Measured properties

composition, source, unit cell
EuCl3(H2O)6 (298 K), lab-measured, c = 7.99 Å
NiCr2O4 (cubic), lab-measured, a = 8.318 Å
"Mn0.80Pd1.20 (P4/mmm, CuAuI type, face-centred tetragonal cell, 298 K)", lab-measured, "a = 4.05 Å, c = 3.64 Å"
"AlFe24O6(PO4)17(OH)12(H2O)75 (cacoxenite, hexagonal)", lab-measured, c = 10.55 Å